Laboratory data

| formula | elastic constant C11 [GPa], lab-measured |
|---|---|
| ZnSe (cubic) | 86 |